formula & method & core-level binding energy [eV] \\
\hline
LiF (film, 1s, component of mixed surface layer on Li, LiAsF6 electrolyte, for F) & experiment & 685.6 \\